Measured properties

Al2O3 (R-3c, ceramic, corundum, 99.9% pure, 1-6 um grains, 373 K) | lab-measured | thermal conductivity 0.27 W/(cm K)
Si3N4 (amorphous, film, sputtered, 800 nm thick) | lab-measured | thermal conductivity 0.02 W/(cm K)
ZnS (300 K) | lab-measured | thermal conductivity 0.26 W/(cm K)
GaAs (undoped or lightly doped, 298 K) | lab-measured | thermal conductivity 0.4 W/(cm K)
Lu (provisional value, along c, 273.2 K) | lab-measured | thermal conductivity 0.24 W/(cm K)
Al (typical conductor material) | lab-measured | thermal conductivity 2 W/(cm K)
FeSi2 (polycrystal, 1073 to 1173 K) | lab-measured | thermal conductivity 0.08 W/(cm K)
S (polycrystal, rhombic (α), 80 K) | lab-measured | thermal conductivity 0.0065 W/(cm K)